{"formula": "NiO (approximate)", "source": "measured", "melting point [K]": 2222}
{"formula": "H2O (ice, at 1 atm)", "source": "measured", "melting point [K]": 273.15}
{"formula": "Re2O7 (orthorhombic)", "source": "measured", "melting point [K]": 574.7}
{"formula": "PtTe", "source": "measured", "melting point [K]": 1198}
{"formula": "PSClF2", "source": "measured", "melting point [K]": 118}
{"formula": "CdF2", "source": "measured", "melting point [K]": 1322}
{"formula": "ScAg (Pm-3m, B2)", "source": "measured", "melting point [K]": 1503}
{"formula": "K", "source": "measured", "melting point [K]": 336.7}
{"formula": "Au (Fm-3m, fcc)", "source": "measured", "melting point [K]": 1337}
{"formula": "Nd (bcc)", "source": "measured", "melting point [K]": 1289}
{"formula": "Bi2Te3 (rhombohedral)", "source": "measured", "melting point [K]": 859}
{"formula": "LaF3", "source": "measured", "melting point [K]": 1772}
{"formula": "GaI3", "source": "measured", "melting point [K]": 485}
{"formula": "As2S3 (P21/c)", "source": "measured", "melting point [K]": 598}
{"formula": "Al (approximate)", "source": "measured", "melting point [K]": 933}
{"formula": "H2O (ice, bulk water)", "source": "measured", "melting point [K]": 273}